Experimental results

## Ti (3p, for Ti)
Measured results
core-level binding energy: 32.7 eV

## CaCl2 (3s, for Ca)
Measured results
core-level binding energy: 44 eV

## Pb (5p1/2, for Pb)
Measured results
core-level binding energy: 106.4 eV

## KBr (2s, for K)
Measured results
core-level binding energy: 377.7 eV

## Er (3p3/2, for Er)
Measured results
core-level binding energy: 1812 eV

## Mo (M1 edge (3s), for Mo)
Measured results
core-level binding energy: 506.3 eV

## K3Mn(CN)6 (2s, for Mn)
Measured results
core-level binding energy: 770 eV

## EuSO4 (3d3/2, Eu(II) signal, relative to vacuum level, for Eu)
Measured results
core-level binding energy: 1160.6 eV

## LaCoO3 (La 3d5/2, for La)
Measured results
core-level binding energy: 833.2 eV

## BaTiO3 (film, hexagonal, 3d3/2, nanocrystals in amorphous film, for Ba)
Measured results
core-level binding energy: 794.22 eV

## K (3p, average of unresolved doublet, for K)
Measured results
core-level binding energy: 18 eV

## TeBr4 (4d, for Te)
Measured results
core-level binding energy: 44 eV

## Co (3p3/2, for Co)
Measured results
core-level binding energy: 58.9 eV

## AlP (2p, for Al)
Measured results
core-level binding energy: 75.2 eV

## K (2p3/2, for K)
Measured results
core-level binding energy: 294.4 eV

## Pb3(CO3)2(OH)2 (4f5/2, precipitate on mixed metal oxide/carbon adsorbent, for Pb)
Measured results
core-level binding energy: 143.26 eV